FeTiO3 (E2_2 type (ilmenite)) | lab-measured | unit cell a = 5.09 Å, c = 14.06 Å
Pb3Mn2WO9 (perovskite, monoclinic perovskite subcell, 298 K) | lab-measured | unit cell a = 4.098 Å, b = 4.014 Å, c = 4.098 Å
Al80Pd10Ru10 (decagonal quasicrystal, period along the tenfold axis) | lab-measured | unit cell c = 16 Å
Mg2Ge | lab-measured | unit cell a = 6.378 Å
CrP (MnP type, Pbnm setting) | lab-measured | unit cell c = 3.113 Å
PrH3 (Fm-3m, cubic, 298 K) | lab-measured | unit cell a = 5.486 Å
RhAs3 (Im-3, CoAs3 type (D02)) | lab-measured | unit cell a = 8.453 Å
NdP3O9(H2O)5 (monoclinic) | lab-measured | unit cell a = 13.954 Å, b = 11.5 Å, c = 7.745 Å
Cs3Co(NO2)6 | lab-measured | unit cell a = 11.17 Å
FeNiN (filled-up AuCu I type (tP3)) | lab-measured | unit cell a = 2.83 Å, c = 3.713 Å
Ti0.70Cr0.30N (Fm-3m, film, NaCl type, vacuum-arc coating, 1.5 kV bias, probably stressed) | lab-measured | unit cell a = 4.252 Å
S (δ-S7, 163 K) | lab-measured | unit cell a = 15.105 Å, b = 5.998 Å, c = 15.096 Å
YH2.12 (δ, in two-phase Zr-Y hydride; H content from lattice parameter, 298 K) | lab-measured | unit cell a = 5.206 Å
CoBr2 (P-3m1, CdI2 type (C6)) | lab-measured | unit cell a = 3.7 Å, c = 6.13 Å
AlAs (cubic) | lab-measured | unit cell a = 5.662 Å
CaWO4 (I41/a, scheelite) | lab-measured | unit cell a = 5.246 Å, c = 11.349 Å
Sn3(OH)2OSO4 (orthorhombic) | lab-measured | unit cell b = 13.128 Å
PrNi2 | lab-measured | unit cell a = 7.285 Å
Ce0.33Fe1.5Co2.5Sb12 (polycrystal) | lab-measured | unit cell a = 9.074 Å
Zn2GeO4 (undoped) | lab-measured | unit cell a = 14.233 Å, c = 9.526 Å
LuCo1.2Ga0.8 (P63/mmc, MgZn2 type) | lab-measured | unit cell a = 5.153 Å, c = 8.368 Å
CeB6 (cubic) | lab-measured | unit cell a = 4.141 Å
CdSb (B_e (CdSb type)) | lab-measured | unit cell a = 6.469 Å, b = 8.251 Å, c = 8.522 Å
Rb2KVF6 (Fm-3m, powder, elpasolite) | lab-measured | unit cell a = 8.855 Å
(NH4)4HPMo11CoO39 (powder, monoclinic) | lab-measured | unit cell a = 21.01 Å, c = 17.001 Å
K2ZnGeO4 (powder, stuffed cristobalite type) | lab-measured | unit cell a = 11.077 Å, b = 5.522 Å, c = 15.847 Å
Fe2.08Si0.92O4 (Fd-3m, spinel) | lab-measured | unit cell a = 8.256 Å
Nd1.85Ba1.15Cu3O7 (orthorhombic Nd123 solid solution, subcell value, true c is doubled; as-grown, oxygen content nominal) | lab-measured | unit cell c = 11.585 Å
NaCN (pyrite-like) | lab-measured | unit cell a = 5.83 Å
ZrS0.8Se1.2 (hexagonal) | lab-measured | unit cell a = 3.719 Å, c = 6.036 Å
CuTlSe2 (I-42d, chalcopyrite) | lab-measured | unit cell a = 5.832 Å, c = 11.63 Å
SrIrO3 (perovskite, Pbnm setting, 298 K) | lab-measured | unit cell a = 5.601 Å, b = 5.571 Å, c = 7.896 Å